composition, source, density [g/cm³]
"P (black phosphorus, orthorhombic)", measured, 2.69
CO2 (solid), measured, 1.56
"Fe2SiO4 (Pnma, olivine, 298 K)", measured, 4.397
"Hf (polycrystal, hcp, annealed iodide-process metal)", measured, 13.09
KNO2 (printed as specific gravity), measured, 1.915
Lu3Al5O12 (Ce-doped scintillator), measured, 6.73
"Zr (α, hcp, 298 K)", measured, 6.5
"CaMg(B3O4(OH)3)2(H2O)3 (P2/c, hydroboracite, measured specific gravity)", measured, 2.15
Ag2O (298 K), measured, 7.14
"CsDySiS4 (orthorhombic, X-ray density)", measured, 4.012
"NaCaB5O6(OH)6(H2O)5 (P-1, ulexite, specific gravity)", measured, 1.95
"Fe0.92O (wüstite, 298 K)", measured, 5.681
Yb (fcc), measured, 6.98
AlF3 (hexagonal), measured, 3.1
KNO3 (printed as relative density), measured, 2.109
Na (4.2 K), measured, 1.009